Measured properties

Measurements on MnY2S4 (MnY2S4 type) yield a unit cell of a = 12.62 Å.

By experiment, one obtains for MgI2(H2O)6 (monoclinic) a unit cell of a = 11.16 Å, b = 7.74 Å, c = 6.32 Å.

By experiment, one obtains for Mn5Si3 (P63/mcm, D8_8) a unit cell of a = 6.91 Å, c = 4.81 Å.

Measurements on TaV2Sn (Pm-3n, polycrystal, beta-W type) yield a unit cell of a = 5.04 Å.